Reported measurements

Rb (Im-3m, bcc) | measured | unit cell a = 5.63 Å
Cs2AgAlF6 (Fm-3m, cubic elpasolite, high-pressure form) | measured | unit cell a = 8.73 Å
K2MnF6 (P63mc, hexagonal) | measured | unit cell c = 9.33 Å
KTaO3 (Pm-3m, cubic perovskite) | measured | unit cell a = 3.98 Å
CsDy2Fe4As4O2 (I4/mmm, 12442 type) | measured | unit cell a = 3.89 Å, c = 31.96 Å
GeSe0.75Te0.25 (hexagonal, long-c polytype) | measured | unit cell c = 46.87 Å
V5S8 (F2/m setting) | measured | unit cell a = 11.4 Å, b = 6.64 Å, c = 11.29 Å
Y2C (R-3m, CdCl2 type, rhombohedral) | measured | unit cell c = 17.96 Å